Values from experiment

When Dy2O3 (298 K) is measured, the heat capacity is 116 J/(mol K).